Experimental results

formula & method & standard entropy [J/(mol K)] \\
\hline
CuCN (298 K) & experiment & 84.5 \\
ZrO2 (monoclinic, 298 K) & experiment & 50.5 \\
Na2C2 (tetragonal, 298 K) & experiment & 111 \\
InI (298 K) & experiment & 131.5 \\
W (Im-3m, bcc, 298 K) & experiment & 33.5 \\
Sn (white, tetragonal, 298 K) & experiment & 51.4 \\
NaVO3 (298 K) & experiment & 113.9 \\
Na2O (cubic, 298 K) & experiment & 75.1 \\